Values from experiment

[lab-measured] Mg(PO3OH)(H2O)7 (C2/c, phosphorrösslerite, measured specific gravity): density = 1.725 g/cm³
[lab-measured] AgI (P63mc, iodyrite, hexagonal, 298 K): density = 5.684 g/cm³
[lab-measured] LiGd(MoO4)2 (I41/a, scheelite): density = 5.25 g/cm³
[lab-measured] SiO2 (P41212, keatite): density = 2.5 g/cm³
[lab-measured] Mn2AsO4(OH) (sarkinite): density = 4.13 g/cm³
[lab-measured] NaAlSiO4 (soda anorthite, artificial, 298 K): density = 2.563 g/cm³
[lab-measured] Cu3(CO3)2(OH)2 (P21/c, azurite): density = 3.78 g/cm³
[lab-measured] Pa (β, bcc, 1459 K): density = 13.87 g/cm³
[lab-measured] Li3AlH6: density = 1.02 g/cm³
[lab-measured] Cu (cubic, from specific gravity): density = 8.93 g/cm³
[lab-measured] AsSbS3 (P21/c, getchellite, synthetic): density = 3.98 g/cm³
[lab-measured] SiO2 (amorphous, bulk, not fibre): density = 2.19 g/cm³
[lab-measured] TbAl: density = 6.621 g/cm³
[lab-measured] Se (β, hexagonal): density = 4.79 g/cm³
[lab-measured] BaDy2S4 (Pnma, CaFe2O4 type): density = 5.46 g/cm³
[lab-measured] GeBi4Te7 (hexagonal): density = 7.61 g/cm³
[lab-measured] Bi (listed as specific gravity): density = 9.8 g/cm³
[lab-measured] CuPb6Te4O18(OH)2 (housleyite, monoclinic, calculated from X-ray cell): density = 7.845 g/cm³
[lab-measured] Na3AlF6 (cryolite, specific gravity, natural mineral): density = 3 g/cm³
[lab-measured] Ga4SnS7 (monoclinic, calculated from X-ray cell): density = 3.757 g/cm³
[lab-measured] N2 (cubic, 20 K): density = 1.026 g/cm³
[lab-measured] ThC2 (C2/c, α): density = 8.96 g/cm³
[lab-measured] La (α hcp, 293 K): density = 6.18 g/cm³
[lab-measured] Mg3Al2Si3O12 (Ia-3d, pyrope): density = 3.54 g/cm³